Values from experiment

formula	refractive index (lab-measured)
CaTiSiO5 (at 589 nm, titanite, natural gem, Sri Lanka, greatest principal value)	2.099
Cs2GeCl6 (Fm-3m, at 589 nm, I1_1)	1.68
Tl2Cu(SeO4)2(H2O)6 (at 656 nm, monoclinic, middle principal value)	1.6511
LiKPt(CN)4(H2O)3 (at 589 nm, middle principal value)	1.6217
CaAl2Si2O8 (P63/mcm, at 589 nm, hexagonal, along c)	1.59
Na2B4O5(OH)4(H2O)3 (at 589 nm, tincalconite, along c)	1.47
Si (infrared transparency range)	3.42
Ca3In2(SiO4)3 (at 589 nm)	1.775
Mg6Cr2(OH)16CO3(H2O)4 (at 589 nm, stichtite, in the basal plane)	1.55
Cs2SeO4 (at 434 nm, middle principal value)	1.6148
CoSO4(H2O)7 (monoclinic, single value listed)	1.477
Tl3AsSe3 (in the basal plane)	3.35
Al2O3 (R-3c, corundum, mean of principal indices)	1.76
CdS (low-intensity index)	2.34
AgGaS2 (at 625 nm, in the basal plane, 293 K)	2.5577
SrVO(SiO3)2 (Ama2, at 589 nm, haradaite, natural, type material contains 4.9% BaO, least principal value)	1.713